By experiment, one obtains for Al6Si2O13 (film, mullite, standalone plasma-sprayed coating) a linear thermal expansion coefficient of 5.8 10⁻⁶/K.